Measured properties

In the laboratory, TeO2 (paratellurite, extrinsic, below 400 C, for O, in the basal plane) shows an activation energy of ionic conduction of 0.42 eV.
According to lab measurements, Na4Co5.63Al0.91(AsO4)6 (for Na, 673 to 823 K) has an activation energy of ionic conduction of 0.56 eV.
In the laboratory, KCl (intrinsic, for Cl) shows an activation energy of ionic conduction of 2.2 eV.
In the laboratory, Pb(Zn0.333Nb0.667)0.5(Zr0.47Ti0.53)0.5O3 (ceramic, perovskite, high-temperature region, oxygen vacancy migration, annealed in nitrogen at 950 C, for O) shows an activation energy of ionic conduction of 0.84 eV.
In the laboratory, Ce0.88Ca0.12O1.88 (ceramic, high-temperature range, from sigma*T, free vacancies, for O, 873 to 1223 K) shows an activation energy of ionic conduction of 0.6 eV.
According to lab measurements, Cu2HgI4 (powder, β, 288 to 339 K) has an activation energy of ionic conduction of 0.39 eV.
In the laboratory, Ag2S (α, for Ag) shows an activation energy of ionic conduction of 0.05 eV.
In the laboratory, Cu1.75Se (polycrystal, depends on grain size, for Cu, 413 to 513 K) shows an activation energy of ionic conduction of 0.14 eV.
According to lab measurements, Li0.34La0.51TiO2.94 (for Li) has an activation energy of ionic conduction of 0.4 eV.
According to lab measurements, CuCl (588 to 677 K) has an activation energy of ionic conduction of 1.2 eV.
According to lab measurements, PbI2 (in the basal plane, 453 to 643 K) has an activation energy of ionic conduction of 0.38 eV.
In the laboratory, Th0.98Ca0.02O1.98 (ceramic, fluorite, total conductivity in air, below 1100 C, for O) shows an activation energy of ionic conduction of 1.2 eV.
In the laboratory, K1.9Mg0.95Si1.05O4 (Fd-3m, cubic, for K) shows an activation energy of ionic conduction of 0.35 eV.
In the laboratory, LiBr (extrinsic, low-temperature range, 303 to 573 K) shows an activation energy of ionic conduction of 0.56 eV.
According to lab measurements, Ce0.8Sm0.16Sr0.04O1.88 (ceramic, total conductivity in air, oxygen content nominal, for O, 623 to 873 K) has an activation energy of ionic conduction of 0.87 eV.
According to lab measurements, Sr8Nd2(PO4)4(SiO4)2F2 (ceramic, apatite, from Arrhenius plot of sigma*T, sintered 72-83% dense, for F) has an activation energy of ionic conduction of 0.91 eV.
According to lab measurements, Ce0.8Sm0.15Ca0.04Ba0.01O1.875 (ceramic, total conductivity in air, oxygen content nominal, for O, 623 to 873 K) has an activation energy of ionic conduction of 0.71 eV.
According to lab measurements, (ZrO2)0.9(Sm2O3)0.1 (ceramic, cubic stabilised zirconia, for O) has an activation energy of ionic conduction of 0.95 eV.
According to lab measurements, Al2O3 (extrinsic, Mg-doped, mobility enthalpy, Al interstitials assumed carriers, for Al, along c) has an activation energy of ionic conduction of 4.8 eV.
According to lab measurements, Tl4Cl6 (intrinsic, above 450 K, from log(sigma T) vs 1/T, for Tl) has an activation energy of ionic conduction of 0.69 eV.
According to lab measurements, SiO2 (amorphous, film, activation of ion drift mobility, dry oxide, for Na) has an activation energy of ionic conduction of 0.66 eV.
According to lab measurements, Ce0.83Ca0.17O1.83 (Fm-3m, ceramic, fluorite, for O) has an activation energy of ionic conduction of 0.81 eV.
In the laboratory, Ce0.76Pr0.08Sm0.08Gd0.08O2 (ceramic, total conductivity, oxygen-deficient O2-delta, for O) shows an activation energy of ionic conduction of 0.56 eV.
In the laboratory, Pb0.90Zr0.10F2.20 (for F) shows an activation energy of ionic conduction of 0.37 eV.
According to lab measurements, (ZrO2)0.92(Y2O3)0.08 (ceramic, cubic, bulk (grain interior) contribution, for O) has an activation energy of ionic conduction of 0.96 eV.
According to lab measurements, Na4Co5.63Al0.96(AsO4)6 (for Na) has an activation energy of ionic conduction of 0.53 eV.
According to lab measurements, (NH4)1.66Mg0.66Al10.34O17 (β-alumina, ion rich, y about 0.66, for H, 298 to 673 K) has an activation energy of ionic conduction of 0.18 eV.
In the laboratory, LiF (extrinsic, low-temperature region, for Li) shows an activation energy of ionic conduction of 0.91 eV.
According to lab measurements, PbI2 (intrinsic, above 548 K, 2000 A thick plates) has an activation energy of ionic conduction of 1.3 eV.
According to lab measurements, (ZrO2)0.92(Y2O3)0.08 (ceramic, total grain plus grain-boundary, sintered 1400 C with 15 min dwell, density 5.70 g/cm3, for O) has an activation energy of ionic conduction of 0.93 eV.
According to lab measurements, K1.25Al11O17.125 (P63/mmc, β-alumina, for K, in the basal plane) has an activation energy of ionic conduction of 0.29 eV.
According to lab measurements, (ZrO2)0.97(Y2O3)0.03 (ceramic, bulk (grain interior) contribution, for O) has an activation energy of ionic conduction of 0.86 eV.